Measured properties

According to lab measurements, ZnSb (298 K) has a formation enthalpy of -3.5 kcal/mol.

According to lab measurements, ScAs (Fm-3m, NaCl structure) has a formation enthalpy of -65 kcal/mol.

According to lab measurements, NiCr2O4 (298 K) has a formation enthalpy of -328 kcal/mol.

According to lab measurements, NH4NO3 (solid, 298 K) has a formation enthalpy of -88 kcal/mol.

In the laboratory, NbSi2 (298 K) shows a formation enthalpy of -32 kcal/mol.

According to lab measurements, FeCO3 (anhydrous or crystalline) has a formation enthalpy of -184 kcal/mol.

In the laboratory, Ti5Si3 (298 K) shows a formation enthalpy of -139 kcal/mol.

According to lab measurements, CaO2 has a formation enthalpy of -157 kcal/mol.